## PbCu(OH)2SO4 (linarite)
Measured results
unit cell: b = 5.65 Å, c = 4.7 Å

## CaFeSi2O6 (hedenbergite, diopside type)
Measured results
unit cell: a = 9.854 Å, b = 9.024 Å, c = 5.263 Å